Values from experiment

According to lab measurements, (NH4)2FeCl5(H2O) (at 589 nm) has a refractive index of 1.78.
According to lab measurements, GaP (zincblende) has a refractive index of 2.9.